Experimental results

When Ba8Zn5.7Ge40 (clathrate, resistivity) is measured, the Debye temperature is 210 K.
Researchers measured Nb (from specific heat near T = half the Debye temperature, calorimetric) and found that its Debye temperature is 265 K.
When Nb (bcc) is measured, the Debye temperature is 265 K.
When ZnO (P63mc, wurtzite, extrapolated to 0 K) is measured, the Debye temperature is 416 K.
Researchers measured Ag (Debye fit near T = 0.3 theta, calorimetric) and found that its Debye temperature is 220 K.
When Ni (low-temperature value) is measured, the Debye temperature is 450 K.
Researchers measured Ni (measured at about half the Debye temperature) and found that its Debye temperature is 450 K.
Researchers measured Ca (from specific heat between half and 1.5 times theta, calorimetric) and found that its Debye temperature is 220 K.
Researchers measured SrPt4Ge12 (Im-3, filled skutterudite, calorimetric) and found that its Debye temperature is 220 K.
Researchers measured Sb2Te3 (R-3m, trigonal) and found that its Debye temperature is 160 K.
When GdB6 is measured, the Debye temperature is 745 K.
When Zr2Rh (calorimetric) is measured, the Debye temperature is 212 K.
When CsI (Pm-3m, CsCl type, Hill average from single-crystal constants, elastic, 286 K) is measured, the Debye temperature is 116.4 K.
When WC (per gram-atom basis, average or preferred value, calorimetric) is measured, the Debye temperature is 621 K.
When Na (from specific heat at half the Dulong-Petit value, calorimetric) is measured, the Debye temperature is 150 K.
When NH4I (Fm-3m, NaCl structure, from measured elastic constants, elastic) is measured, the Debye temperature is 119 K.
When Br8Sn24P19.3 (type-I clathrate, diffraction) is measured, the Debye temperature is 220 K.
When FeSe2 (from liquid-helium-range heat capacity, calorimetric) is measured, the Debye temperature is 366 K.
Researchers measured K (from low-temperature heat capacity, calorimetric) and found that its Debye temperature is 91 K.
When Mo (fitted where Cv is about half the Dulong-Petit value, calorimetric) is measured, the Debye temperature is 380 K.
When SrTiO3 (perovskite) is measured, the Debye temperature is 490 K.
Researchers measured RbI (from specific heat at T near half the Debye temperature, calorimetric) and found that its Debye temperature is 115 K.
When Pb (fcc, at T near the Debye temperature, diffraction) is measured, the Debye temperature is 93 K.
When Ag (bulk sample, X-ray Debye temperature, diffraction) is measured, the Debye temperature is 212 K.
When Pu (low-temperature limit (0 K)) is measured, the Debye temperature is 161 K.
Researchers measured KF (from elastic constants, elastic) and found that its Debye temperature is 314 K.
Researchers measured Fe (calorimetric, 0 K) and found that its Debye temperature is 457 K.
Researchers measured Fe2O3 (elastic, 298 K) and found that its Debye temperature is 641 K.
Researchers measured La2O3 and found that its Debye temperature is 433 K.
When Ti0.85Al0.15 (α, calorimetric) is measured, the Debye temperature is 442 K.
Researchers measured Nd (from heat capacity at T near half the Debye temperature, calorimetric) and found that its Debye temperature is 150 K.
When GaAs (F-43m, zinc blende, elastic) is measured, the Debye temperature is 348 K.